Laboratory data

compound & method & refractive index \\
\hline
KAl2Si3BO10(OH)2 (at 589 nm, boromuscovite, 2M1 and 1M polytype mixture, least principal value) & experiment & 1.557 \\
KNbO3 (at 430 nm, orthorhombic, greatest principal value, 295 K) & experiment & 2.4974 \\
Ca2Fe5Si8O22(OH)2 (at 589 nm, ferroactinolite, single value) & experiment & 1.68 \\
Mg0.4Fe0.6SiO3 (at 589 nm, orthorhombic pyroxene (ferrohypersthene), middle principal value) & experiment & 1.737 \\
SiO2 (P41212, at 589 nm, α-cristobalite, along c) & experiment & 1.482 \\
ZrO2 (film) & experiment & 1.99 \\
CsCl (at 670.78 nm) & experiment & 1.6347 \\
NH4H2PO4 (at 579.065 nm, relative to air, in the basal plane, 298 K) & experiment & 1.5247 \\
Sr0.75Ba0.25Nb2O6 (at 633 nm, tetragonal tungsten bronze, along c, 298 K) & experiment & 2.299 \\
Ni (at 488 nm) & experiment & 1.67 \\
Ta2O5 (film) & experiment & 2.18 \\
Mg9B2O12(H2O)8 (at 589 nm, wightmanite, greatest principal value) & experiment & 1.604 \\